Measured properties

In the laboratory, Ge28Sb12Se60 (amorphous) shows a Knoop hardness of 1.13 GPa.
In the laboratory, TiC (Fm-3m, (001) face, rocksalt, along [110], 298 K) shows a Knoop hardness of 23.03 GPa.
According to lab measurements, SiC (ceramic, α, load 9.81 N, pressureless sintered, 3.10 g/cm3) has a Knoop hardness of 19.7 GPa.
According to lab measurements, SiC (ceramic, 3.1 wt% Al2O3 additive, hot pressed 2100 C, mixed polytypes) has a Knoop hardness of 20.7 GPa.
In the laboratory, Si3N4 (ceramic, pressureless sintered, some pores) shows a Knoop hardness of 15.9 GPa.
In the laboratory, C (Fd-3m, diamond, minimum over indenter orientations and crystal faces) shows a Knoop hardness of 69 GPa.
In the laboratory, SiC shows a Knoop hardness of 30 GPa.
In the laboratory, Mo ((001) face, bcc, along [100], 298 K) shows a Knoop hardness of 2.1 GPa.
In the laboratory, SiO2 (film, oxide film grown on SiC) shows a Knoop hardness of 8 GPa.
According to lab measurements, TiO2 (P42/mnm, rutile, parallel to (110), 200 g load, 298 K) has a Knoop hardness of 10.4 GPa.
According to lab measurements, VC (Fm-3m, (001) face, rocksalt, along [100], 623 K) has a Knoop hardness of 13.72 GPa.
According to lab measurements, TiC (Fm-3m, NaCl structure, minimum over indenter orientations and crystal faces) has a Knoop hardness of 20.2 GPa.
According to lab measurements, SiC (ceramic, 300 g load, mixed 4H/6H, powder with 0.98 wt% O, 3.12 g/cm3) has a Knoop hardness of 23.9 GPa.
According to lab measurements, Al6Si2O13 (ceramic, mullite, as received, load 5.88 N) has a Knoop hardness of 10.8 GPa.
In the laboratory, YbB6 (polycrystal, load 980 mN) shows a Knoop hardness of 18.63 GPa.
In the laboratory, BN (cubic) shows a Knoop hardness of 45 GPa.